By experiment, one obtains for ZnS (F-43m, zinc blende, A exciton) an exciton binding energy of 0.0401 eV.